Values from experiment

| formula | zone-centre TO phonon [THz], experimental |
|---|---|
| RbF (Fm-3m, NaCl structure, reststrahlen frequency) | 4.862 |
| AlAs (F-43m, zincblende) | 10.84 |